{"formula": "SmF3 (β-YF3 type)", "source": "experimental", "unit cell": "a = 6.672 Å, b = 7.059 Å, c = 4.404 Å"}
{"formula": "Cr7Te8 (monoclinic Cr7Se8 type, F2/m setting)", "source": "experimental", "unit cell": "a = 13.81 Å, b = 7.97 Å, c = 12.47 Å"}